Laboratory data

formula, source, effective paramagnetic moment [μB]
"CsCr0.98Al0.02F4 (P-62m, polycrystal, Curie-Weiss fit above 250 K, for Cr)", measured, 4
"TiBe1.95Cu0.05 (for Ti, 35 to 120 K)", measured, 1.6
"Fe0.000447Cu0.999553 (Curie-Weiss fit at high temperature, for Fe)", measured, 3.3
In4CrI6 (for Cr), measured, 4.6